Cr2AlC (211 MAX phase, 300 K) by measurement -> thermal conductivity 19 W/(m K)
FeSi2 (ceramic, 293 K) by measurement -> thermal conductivity 12 W/(m K)
U3Si2 (P4/mbm, β, D5a) by measurement -> thermal conductivity 14.7 W/(m K)
Bi (rhombohedral, 293 K) by measurement -> thermal conductivity 8.31 W/(m K)
Al (77 K) by measurement -> thermal conductivity 440 W/(m K)
Cu10.5Ni1.5Sb4S13 (I-43m, tetrahedrite, lattice part, 670 K) by measurement -> thermal conductivity 0.4 W/(m K)
U (orthorhombic, 293 K) by measurement -> thermal conductivity 29.6 W/(m K)
Ag (purity above 99.98%, 573.15 K) by measurement -> thermal conductivity 407.05 W/(m K)
Al2O3 (ceramic, 99.5% purity, bulk density 3.9 g/cm3) by measurement -> thermal conductivity 36 W/(m K)
Al2O3 (773 K) by measurement -> thermal conductivity 9.1 W/(m K)
B4C by measurement -> thermal conductivity 27.63 W/(m K)
Al2O3 (ceramic, 99.5% pure, density 3.90 g/cm3, 673 K) by measurement -> thermal conductivity 11.7 W/(m K)